Measured properties

BaFeO3 (Pm-3m, cubic perovskite, field-induced ferromagnet, helical spin arrangement) by measurement -> Curie temperature 111 K